Laboratory data

Task: give the experimental result for Pb (P63/mmc, hcp, to bcc, on compression).
Answer: transition pressure 109 GPa

Task: give the experimental result for Co (P63/mmc, hP2-Mg type (hcp), to cF4-Cu type (ccp), 298 K).
Answer: transition pressure 105 GPa